formula	elastic constant C33 (measured) [GPa]
Cd (hexagonal, 293 K)	51
U (orthorhombic, adiabatic, 298 K)	267